| compound | interstitial migration energy [eV], measured |
|---|---|
| Li2O (doped samples, for Li) | 0.3 |
| BaF2 (free interstitial, for F) | 0.76 |
| Si (recombination-enhanced, free carriers present, approximate, for Al) | 0.27 |
| Ag0.9186Zn0.0814 (self-interstitial) | 0.46 |
| AgBr (cation interstitial, for Ag) | 0.28 |
| Zr (P63/mmc, α (hcp), for Zr) | 0.26 |
| Pb (Fm-3m, fcc, for Pb) | 0.01 |
| Si (approximate, interstitial carbon, irradiated, for C) | 0.75 |
| Zn (P63/mmc, hcp, for Zn) | 0.015 |
| Ge (p-type, electron-irradiated, long-range anneal of positively charged self-interstitial, for Ge, 200 K) | 0.4 |
| AgI (for Ag, in the basal plane) | 0.29 |
| Ni (fcc, for Ni) | 0.15 |